Laboratory data

[experimental] Ir2Sc (Fd-3m, C15 Cu2Mg type): unit cell = a = 7.346 Å
[experimental] Na2Al2As3 (monoclinic): unit cell = a = 13.114 Å, b = 6.71 Å, c = 14.448 Å
[experimental] Gd4GaSbS9 (orthorhombic): unit cell = a = 13.573 Å, b = 13.896 Å, c = 14.098 Å
[experimental] CrSbO4 (P42/mnm, rutile type): unit cell = a = 4.58 Å, c = 3.04 Å
[experimental] LiZn (Fd-3m, NaTl type): unit cell = a = 6.22 Å
[experimental] La1.8Ba0.2CuO3.95 (powder, K2NiF4 type, quenched from 1100 C; a in sqrt2 x sqrt2 cell, no separate b listed): unit cell = a = 5.356 Å, c = 13.32 Å
[experimental] Na16Mn25Al8(PO4)30 (manitobaite, monoclinic): unit cell = a = 13.452 Å, b = 12.527 Å, c = 26.677 Å
[experimental] Pb3Ho(PO4)3 (I-43d, powder, eulytite): unit cell = a = 10.291 Å
[experimental] Li2ZrO3: unit cell = a = 5.43 Å, b = 9.03 Å, c = 5.43 Å
[experimental] Fe (Fm-3m, γ, fcc, high-temperature phase, stable 912-1400 C): unit cell = a = 3.647 Å
[experimental] CaCO3 (P63/mmc, vaterite, hexagonal cell): unit cell = a = 7.135 Å, c = 16.98 Å
[experimental] HoOs4P12 (Im-3, filled skutterudite): unit cell = a = 8.058 Å
[experimental] Na9La(Ge2Se6)2 (monoclinic, 173 K): unit cell = a = 7.974 Å, b = 12.337 Å, c = 7.114 Å
[experimental] La1.9Ca1.1Cu2O5.97 (Sr3Ti2O7 type, tetragonal, quenched in air): unit cell = a = 3.825 Å, c = 19.404 Å
[experimental] ZrSi (FeB type): unit cell = b = 3.77 Å, c = 5.29 Å
[experimental] Ca5(PO4)3OH (apatite, pseudohexagonal cell): unit cell = a = 9.418 Å, c = 6.881 Å
[experimental] CoFe2O4 (Fd-3m, spinel, 298 K): unit cell = a = 8.39 Å
[experimental] CeNa(PO3)4 (type II): unit cell = a = 9.981 Å, b = 13.129 Å, c = 7.226 Å
[experimental] Ag2CdGeS4 (orthorhombic, Pmn2_1): unit cell = c = 6.548 Å
[experimental] Ba7.97Ga15.95Sn30.05 (I-43m, type-VIII clathrate, 300 K): unit cell = a = 11.591 Å
[experimental] CaS: unit cell = a = 5.697 Å
[experimental] HgBa2Ca3Cu4O10 (P4/mmm, Hg-1234, nominal formula, Hg site 79% occupied, extra oxygen site 60% occupied): unit cell = a = 3.85 Å, c = 18.94 Å
[experimental] NdCoO3 (Pm-3m, perovskite): unit cell = a = 3.777 Å
[experimental] LaMn0.2Cr0.8O3 (GdFeO3 type, perovskite-type subcell, not the full orthorhombic cell): unit cell = a = 3.888 Å